{"formula": "ZnP2 (monoclinic, exciton series B limit, E parallel b, exciton transmission spectra, along b, 4.2 K)", "source": "experimental", "band gap [eV]": 1.6}
{"formula": "Zn3As2 (tetragonal)", "source": "experimental", "band gap [eV]": 1.1}
{"formula": "Sb2S3 (orthorhombic, approximate, 0 K)", "source": "experimental", "band gap [eV]": 1.7}
{"formula": "Ba3Mn6Se(GeSe4)4(H2O)30 (rhombohedral)", "source": "experimental", "band gap [eV]": 2.2}